Experimental results

When NiCu2Nb2O8 (ceramic, at microwave frequency) is measured, the static permittivity is 13.

When NaCl (at 1 MHz and 3 GHz) is measured, the static permittivity is 5.9.

When Pb(Mg0.1933Nb0.3867Ti0.42)O3 (free (constant stress), along poling direction) is measured, the static permittivity is 660.

When BaGa2Si2O8 (ceramic, at microwave frequency) is measured, the static permittivity is 7.6.

Researchers measured ZnS (F-43m, polycrystal, zincblende, CVD multispectral grade, low-frequency limit) and found that its static permittivity is 8.4.

When Bi0.34Pb0.66Sc0.34Ti0.66O3 (film, perovskite, (100)-oriented sol-gel film on Pt/Ti/SiO2/Si, along [100]) is measured, the static permittivity is 1200.

When Al2O3 (ceramic, at 1 MHz, 99.9 wt% alumina ceramic) is measured, the static permittivity is 9.8.

Researchers measured SbI3 (at 375 MHz, 293 K) and found that its static permittivity is 9.1.

When RbI (at 5 kHz, 298 K) is measured, the static permittivity is 4.9.

Researchers measured MgO (periclase) and found that its static permittivity is 9.8.

Researchers measured BaSO4 (along c) and found that its static permittivity is 7.6.

Researchers measured TiO2 (Pbca, brookite, at MHz frequencies, 298 K) and found that its static permittivity is 78.

Researchers measured ZnO (P63mc, wurtzite, constant stress, along a) and found that its static permittivity is 8.5.

Researchers measured CaTiO3 (Pnma, ceramic, orthorhombic perovskite, microwave, sintered at 1250 C, some pores and cracks) and found that its static permittivity is 163.

Researchers measured Al2O3 (ceramic, 99% alumina, at 10 GHz, 773 K) and found that its static permittivity is 9.9.

When MnWO4 (at 5 to 500 kHz, along b, 298 K) is measured, the static permittivity is 14.